As measured, KI (at 589 nm) is found to have a refractive index of 1.677. As measured, CaV4O10(H2O)5 (P-1, at 589 nm, melanovanadite, greatest principal value) is found to have a refractive index of 1.98. K2ZrSi3O9(H2O) (P212121, at 589 nm, umbite, least principal value) was studied experimentally, and its refractive index equals 1.596. As measured, ZnSO4(H2O)7 (at 486 nm, orthorhombic, least principal value) is found to have a refractive index of 1.462.